{"formula": "SiO2 (amorphous, film, CVD from SiCl2H2 + N2O at 900 C, contains Cl)", "source": "measured", "refractive index": 1.46}
{"formula": "Sn (at 257 nm, bulk metal)", "source": "measured", "refractive index": 1.117}
{"formula": "TiO2 (P42/mnm, rutile, pigment particles)", "source": "measured", "refractive index": 2.76}
{"formula": "NH4Ce(SO4)2 (at 589 nm, prepared from aqueous solution, greatest principal value)", "source": "measured", "refractive index": 1.652}